Reported measurements

Experiments find that ZrO2 has a linear thermal expansion coefficient of 5.6 10⁻⁶/K.
Experiments find that SiO2 (high quartz, along a, 873 to 1173 K) has a linear thermal expansion coefficient of -1 10⁻⁶/K.
Experiment gives Al2O3 (ceramic, nominal 99.9% Al2O3, typical value, 298 to 473 K) a linear thermal expansion coefficient of 6.5 10⁻⁶/K.
Experiments find that C (graphite, along c, 2000 K) has a linear thermal expansion coefficient of 32.1 10⁻⁶/K.
Experiments find that CaTh(PO4)2 (brabantite, monoclinic, along c, 298 to 1173 K) has a linear thermal expansion coefficient of 10.9 10⁻⁶/K.
Experiments find that SiO2 (amorphous, labelled quartz, density and index of fused silica) has a linear thermal expansion coefficient of 0.4 10⁻⁶/K.
Experiment gives U (β, along a, 935 to 973 K) a linear thermal expansion coefficient of 22 10⁻⁶/K.
Experiments find that Ti3SiC2 (298 K) has a linear thermal expansion coefficient of 9.1 10⁻⁶/K.
Experiment gives TiC (285 to 543 K) a linear thermal expansion coefficient of 7.74 10⁻⁶/K.
Experiments find that Tl (hexagonal, along c, 298 K) has a linear thermal expansion coefficient of 37.2 10⁻⁶/K.
Experiments find that Mg (273 to 373 K) has a linear thermal expansion coefficient of 27.3 10⁻⁶/K.
Experiment gives Ti (α, 298 to 1155 K) a linear thermal expansion coefficient of 10.6 10⁻⁶/K.
Experiments find that Al2SiO4F2 (topaz, along b, 298 K) has a linear thermal expansion coefficient of 3.81 10⁻⁶/K.
Experiment gives YGe (below polymorphic transformation, 393 to 923 K) a linear thermal expansion coefficient of 12.3 10⁻⁶/K.
Experiment gives Y3Fe4.7Al0.3O12 (polycrystal, 298 K) a linear thermal expansion coefficient of 7.95 10⁻⁶/K.
Experiment gives Al2O3 (ceramic, sintered, specific gravity 3.6-3.7) a linear thermal expansion coefficient of 7.2 10⁻⁶/K.
Experiments find that Cr23C6 has a linear thermal expansion coefficient of 10.1 10⁻⁶/K.
Experiment gives Cd (hexagonal, along c, 298 K) a linear thermal expansion coefficient of 48 10⁻⁶/K.
Experiment gives Pb (99.9% pure, 373 K) a linear thermal expansion coefficient of 29.1 10⁻⁶/K.
Experiments find that Y2Ti2O7 has a linear thermal expansion coefficient of 8.6 10⁻⁶/K.
Experiments find that Cr7C3 (film, CVD coating, 298 K) has a linear thermal expansion coefficient of 10 10⁻⁶/K.
Experiments find that La0.8Sr0.2Fe0.4Co0.6O3 (ceramic, perovskite, in air, oxygen-deficient (3-delta), 373 to 1173 K) has a linear thermal expansion coefficient of 20 10⁻⁶/K.
Experiment gives LaNi0.2Fe0.8O3 (oxygen-nonstoichiometric (3-δ), may include chemical expansion, 298 to 1073 K) a linear thermal expansion coefficient of 9.4 10⁻⁶/K.
Experiment gives La5Si3 (593 to 1173 K) a linear thermal expansion coefficient of 11 10⁻⁶/K.
Experiments find that TiC (Fm-3m, NaCl type, mean linear coefficient, alpha_1000) has a linear thermal expansion coefficient of 8 10⁻⁶/K.
Experiments find that Lu2W3O12 (orthorhombic, along b, 473 to 1073 K) has a linear thermal expansion coefficient of -2.89 10⁻⁶/K.
Experiments find that Be2SiO4 (phenacite, 298 to 1273 K) has a linear thermal expansion coefficient of 6.36 10⁻⁶/K.
Experiments find that ZrW2O8 (approximate value, 20 to 350 K) has a linear thermal expansion coefficient of -9 10⁻⁶/K.
Experiments find that Cr3C2 (coating material) has a linear thermal expansion coefficient of 11.7 10⁻⁶/K.
Experiment gives BeO (P63mc, bromellite, directional average, 300 K) a linear thermal expansion coefficient of 6.32 10⁻⁶/K.
Experiment gives Ag a linear thermal expansion coefficient of 18.72 10⁻⁶/K.
Experiments find that Mn3O4 (spinel, mean value) has a linear thermal expansion coefficient of 8.8 10⁻⁶/K.